## Cu (corrected to 20 C, 293 K)
Experimental results
resistivity: 1.74 μΩ cm

## Ca (conductivity, high purity, 300 K)
Experimental results
resistivity: 3.16 μΩ cm

## Cu0.946Ni0.054 (273 K)
Experimental results
resistivity: 7.6 μΩ cm

## Fe (thermocouple-grade wire)
Experimental results
resistivity: 10 μΩ cm

## Ti (P63/mmc, alpha, hcp, commercially pure)
Experimental results
resistivity: 56 μΩ cm

## Cu (polycrystal, standard annealed copper, 99.92% Cu with 0.03% O, 293 K)
Experimental results
resistivity: 1.7241 μΩ cm

## Re (P63/mmc, hcp (A3), 293 K)
Experimental results
resistivity: 21.1 μΩ cm

## W (ideal resistivity, 295 K)
Experimental results
resistivity: 5.36 μΩ cm

## W (298 K)
Experimental results
resistivity: 5.39 μΩ cm

## Al (99% Al, 113 K)
Experimental results
resistivity: 0.81 μΩ cm

## Al (pure sample, 273 K)
Experimental results
resistivity: 2.4 μΩ cm

## Cu0.626Pd0.374 (50 wt% Cu, 293 K)
Experimental results
resistivity: 27.79 μΩ cm

## Fe (ingot iron, annealed)
Experimental results
resistivity: 10 μΩ cm

## UBe13 (cubic, 300 K)
Experimental results
resistivity: 107 μΩ cm

## Zr (295 K)
Experimental results
resistivity: 42.4 μΩ cm

## Dy (hcp)
Experimental results
resistivity: 91 μΩ cm